Experimental results

VCu3S4 (P-43m, sulvanite, for Cu-S) by measurement -> bond length 2.28 Å